The accepted value for the band gap of SrTi(PO4)2 is approximately 3.6 eV.

Rb4GeP4Se12's band gap is approximately 2.0 eV.